Laboratory data

In the laboratory, Fe (polycrystal, γ, for Fe, 1223 to 1473 K) shows a diffusion prefactor D0 of 4.085 cm²/s.
According to lab measurements, Si (low dopant concentration, for Al, 1273 to 1623 K) has a diffusion prefactor D0 of 4.8 cm²/s.
According to lab measurements, Bi2Se3 (for Sb, 633 to 813 K) has a diffusion prefactor D0 of 0.0018 cm²/s.
According to lab measurements, U (Im-3m, polycrystal, γ, for Au, 1058 to 1280 K) has a diffusion prefactor D0 of 0.00486 cm²/s.
According to lab measurements, HgTe (for Cd, 523 to 623 K) has a diffusion prefactor D0 of 0.00031 cm²/s.
According to lab measurements, NiO (for Ni, 1453 to 2033 K) has a diffusion prefactor D0 of 0.0477 cm²/s.
According to lab measurements, W (for S, 2153 to 2453 K) has a diffusion prefactor D0 of 2.2e-05 cm²/s.
In the laboratory, Ag (polycrystal, for Ag, 913 to 1073 K) shows a diffusion prefactor D0 of 0.724 cm²/s.
According to lab measurements, TiFeH1.03 (β, for H, 350 to 413 K) has a diffusion prefactor D0 of 4.2e-07 cm²/s.
According to lab measurements, Pb (for Ag, 436 to 571 K) has a diffusion prefactor D0 of 0.0442 cm²/s.
According to lab measurements, Sn (self-diffusion, atmospheric pressure, for Sn, along c, 434 to 499 K) has a diffusion prefactor D0 of 6.2 cm²/s.
According to lab measurements, Ag (for Sb, 743 to 1215 K) has a diffusion prefactor D0 of 0.169 cm²/s.
In the laboratory, InP (for P, 1123 to 1273 K) shows a diffusion prefactor D0 of 7e+10 cm²/s.
In the laboratory, Si (self-diffusion, single Arrhenius fit, for Si) shows a diffusion prefactor D0 of 423 cm²/s.
In the laboratory, Co (polycrystal, paramagnetic, for Co, 1465 to 1570 K) shows a diffusion prefactor D0 of 0.17 cm²/s.
According to lab measurements, La (polycrystal, for Au, 883 to 1073 K) has a diffusion prefactor D0 of 0.022 cm²/s.
In the laboratory, Li (polycrystal, first term of two-exponential fit, for Li, 227 to 451 K) shows a diffusion prefactor D0 of 0.196 cm²/s.
In the laboratory, Fe3Al (Im-3m, A2, approximate composition, for Fe) shows a diffusion prefactor D0 of 0.81 cm²/s.
According to lab measurements, Nb0.05Ti0.95 (polycrystal, for U, 1173 to 1673 K) has a diffusion prefactor D0 of 0.022 cm²/s.
According to lab measurements, Ni (for Ni) has a diffusion prefactor D0 of 1.9 cm²/s.
In the laboratory, Fe (for P, 1553 to 1623 K) shows a diffusion prefactor D0 of 28.3 cm²/s.
In the laboratory, Ni0.717Sb0.283 (polycrystal, for Ni, 873 to 1273 K) shows a diffusion prefactor D0 of 0.00054 cm²/s.
In the laboratory, Si (substitutional N atom, for N) shows a diffusion prefactor D0 of 0.87 cm²/s.
According to lab measurements, Ti (polycrystal, β, lower-energy term of two, for Mo, 1173 to 1873 K) has a diffusion prefactor D0 of 0.008 cm²/s.
According to lab measurements, PbSe (undoped, congruently subliming composition, for Se, 623 to 1123 K) has a diffusion prefactor D0 of 8.74e-07 cm²/s.
According to lab measurements, Ge (for As) has a diffusion prefactor D0 of 2.12 cm²/s.
In the laboratory, Si (negative-vacancy component, scales with n/ni, for Bi) shows a diffusion prefactor D0 of 396 cm²/s.
According to lab measurements, Ta (polycrystal, for Mo, 2023 to 2493 K) has a diffusion prefactor D0 of 0.0018 cm²/s.
According to lab measurements, Ge (interstitial solute, for Li) has a diffusion prefactor D0 of 0.0025 cm²/s.
According to lab measurements, Pb (Fm-3m, fcc, self-diffusion, for Pb) has a diffusion prefactor D0 of 0.887 cm²/s.
According to lab measurements, Ni0.79Co0.21 (for Ni, 1439 to 1683 K) has a diffusion prefactor D0 of 0.45 cm²/s.
According to lab measurements, Si (intrinsic, low impurity concentration, for B) has a diffusion prefactor D0 of 0.76 cm²/s.